When ZnGa2S4 (defect chalcopyrite, structure assignment uncertain) is measured, the density is 3.8 g/cm³.

When Pb7Sb8S19 (heteromorphite, monoclinic, directly measured) is measured, the density is 5.73 g/cm³.

When Hg3S2SiF6 (β, hexagonal, experimental density) is measured, the density is 6.73 g/cm³.

When CsCl (cubic) is measured, the density is 3.99 g/cm³.

Researchers measured MnSb2O4 (P42/mbc, Pb3O4 type) and found that its density is 5.31 g/cm³.

When CuAl4(SO4)(OH)12(H2O)3 (P21, chalcoalumite) is measured, the density is 2.25 g/cm³.

Researchers measured Cu (hard-drawn high-conductivity copper) and found that its density is 8.9 g/cm³.

Researchers measured BN (E phase (explosion phase), shock-synthesised, stabilised by several percent boron oxide) and found that its density is 2.5 g/cm³.

When Fe2O3 (hematite, ore, approximate, 298 K) is measured, the density is 5.2 g/cm³.

When CaHPO4(H2O)2 (C2/c, brushite) is measured, the density is 2.317 g/cm³.

Researchers measured Mg2SiO4 (forsterite, 298 K) and found that its density is 3.228 g/cm³.

Researchers measured Ba8Ga16Ge30 (X-ray density from lattice parameters) and found that its density is 5.8 g/cm³.

When Se is measured, the density is 4.8 g/cm³.

Researchers measured InOOH (Pmn21, X-ray density) and found that its density is 6.25 g/cm³.

Researchers measured Cu0.875InSnS4 (cubic) and found that its density is 4.7 g/cm³.

When KHCO3 (P21/c, kalicinite) is measured, the density is 2.16 g/cm³.

When Cu2SiS3 (tetragonal, X-ray density) is measured, the density is 3.89 g/cm³.

When La(Co0.67Nb0.33)O3 (perovskite-type) is measured, the density is 6.948 g/cm³.

Researchers measured SrC2 (tetragonal) and found that its density is 3.2 g/cm³.

When FeTe2 (frohbergite, 298 K) is measured, the density is 8.092 g/cm³.

Researchers measured Pd (printed as specific gravity) and found that its density is 12.02 g/cm³.

Researchers measured CsCl (cubic, 298 K) and found that its density is 3.988 g/cm³.

Researchers measured Al2SiO5 (sillimanite, theoretical density) and found that its density is 3.247 g/cm³.

Researchers measured Mo (drawn) and found that its density is 10.2 g/cm³.